composition, source, elastic constant C12 [GPa]
Mg (hexagonal), lab-measured, 25
"Ba2Si2TiO8 (fresnoite, 298 K)", lab-measured, 58
"H2O (ice, 150 K)", lab-measured, 7.8
MgSiO3 (perovskite), lab-measured, 125
"Pb (Fm-3m, fcc, adiabatic, 296 K)", lab-measured, 42
"Y (hexagonal, 298 K)", lab-measured, 29
"SbSI (paraelectric phase I, listed as constant-D stiffness, paraelectric phase, 295 K)", lab-measured, 9.6
"ZnSe (F-43m, sphalerite)", lab-measured, 49
Ge (cubic), lab-measured, 48
NH4Al(SeO4)2(H2O)12 (alum), lab-measured, 10
NaClO3 (cubic), lab-measured, 15
PbF2 (cubic), lab-measured, 46